Reported measurements

GaN (P63mc, film, 1.1e+17 carriers per cm³, wurtzite, n-type, 3 um epilayer on c-axis sapphire, AlN buffer, Hall, 300 K) was studied experimentally, and its electron mobility equals 324 cm²/(V s).